formula & method & resistivity [μΩ cm] \\
\hline
Cu (commercially pure, 298 K) & experiment & 1.7 \\
Au (273 K) & experiment & 2.1 \\
Ti4O7 (ceramic, monolithic ceramic bar, may be porous, 423 K) & experiment & 4700 \\
Fe (conductivity, commercial-purity iron) & experiment & 9.3 \\